Measured properties

composition & method & unit cell \\
\hline
PbO2 (tetragonal) & experiment & a = 4.97 Å, c = 3.4 Å \\
EuAl3(BO3)4 (monoclinic C2/c) & experiment & a = 7.27 Å, b = 9.328 Å, c = 11.074 Å \\
SmFe11Ti (I4/mmm, ThMn12 type) & experiment & a = 8.557 Å, c = 4.799 Å \\
Al4.4Cu6.6Gd ((Al0.42Cu0.58)11Tb type) & experiment & a = 14.303 Å, b = 14.962 Å, c = 6.572 Å \\
Ni3N (hexagonal) & experiment & a = 2.668 Å, c = 4.312 Å \\
(NH4)4Mo8O26(H2O)4 (triclinic) & experiment & b = 10.047 Å \\
CdCr2Se4 (cubic cell) & experiment & a = 10.75 Å \\
TiO2 (I41/amd, powder, anatase) & experiment & a = 3.785 Å, c = 9.513 Å \\
KLiSO4 (H1_4 type) & experiment & a = 5.14 Å, c = 8.62 Å \\
HgNa (HgNa type (oC16)) & experiment & a = 7.19 Å, b = 10.79 Å, c = 5.21 Å \\
FeTiO3 (R-3, ilmenite, natural terrestrial crystal, near stoichiometric) & experiment & a = 5.091 Å, c = 14.056 Å \\
CaMgSi2O6 (diopside, 298 K) & experiment & a = 9.75 Å, b = 8.92 Å, c = 5.25 Å \\